Experimental results

PbTiO3 (A1(LO) mode) | measured | highest zone-centre phonon 796 cm⁻¹
MnWO4 (P2/c, wolframite, highest Raman-active mode, Ag; infrared modes not listed, 298 K) | measured | highest zone-centre phonon 885 cm⁻¹
KNiF3 (Pm-3m, cubic perovskite, LO mode, B-F stretching) | measured | highest zone-centre phonon 522 cm⁻¹
ZnO (P63mc, wurtzite, E1 (LO)) | measured | highest zone-centre phonon 593 cm⁻¹
KNbO3 (Amm2, B1 LO mode) | measured | highest zone-centre phonon 842 cm⁻¹
CoFe2O4 (highest Raman band, 298 K) | measured | highest zone-centre phonon 696 cm⁻¹
Si (Fd-3m, diamond) | measured | highest zone-centre phonon 521 cm⁻¹
C (Fd-3m, diamond, T2g) | measured | highest zone-centre phonon 1330 cm⁻¹
Fe3O4 (magnetite, A1g, highest Raman-active mode) | measured | highest zone-centre phonon 668 cm⁻¹
Na0.4K0.6TaO3 (LO4 mode, 10 K) | measured | highest zone-centre phonon 849 cm⁻¹
TiO2 (P42/mnm, rutile, Raman-active B2g mode) | measured | highest zone-centre phonon 826 cm⁻¹
ZrTe3 (type B, Ag diatomic stretching mode) | measured | highest zone-centre phonon 216 cm⁻¹
ZnSiAs2 (I-42d, LO, Γ5, 298 K) | measured | highest zone-centre phonon 417 cm⁻¹
Co3O4 (Fd-3m, spinel, A1g, Raman-active modes only, 312 K) | measured | highest zone-centre phonon 691 cm⁻¹